formula & method & Curie temperature [K] \\
\hline
Ni74Al16Fe10 (powder, disordered fcc γ, disordered by ball milling, extrapolated from magnetisation at 2 kOe) & experiment & 415 \\
Fe2C (hcp) & experiment & 653 \\
U3Sb4 & experiment & 146 \\
Gd (P63/mmc, hcp) & experiment & 293.4 \\
Li1.1Fe0.7Ti1.2O4 (spinel, annealed, approximate) & experiment & 270 \\
CrO2 (P42/mnm, rutile) & experiment & 398 \\
BaFeO3 (perovskite) & experiment & 111 \\
MnAs (P63/mmc, NiAs type, first-order transition, on cooling) & experiment & 301 \\
CrCuRhSe4 (spinel) & experiment & 270 \\
Fe2O3 (γ (maghaemite), ferrimagnetic ordering temperature, approximate) & experiment & 856 \\
Ni80Fe20 & experiment & 873 \\
Fe4(Fe(CN)6)3 (Turnbull's blue) & experiment & 5.5 \\
Fe3Ge (ε, hexagonal) & experiment & 650 \\
Nd0.5Sr0.5MnO3 (partially transforms to antiferromagnetic phases on further cooling) & experiment & 250 \\
GdRuSi (P4/nmm, CeFeSi type, fields up to 15 kOe) & experiment & 85 \\
Fe0.67Co0.33Si & experiment & 55 \\